Experimental results

formula	unit cell (lab-measured)
HgI2 (P42/nmc, C13 type)	a = 4.37 Å, c = 12.38 Å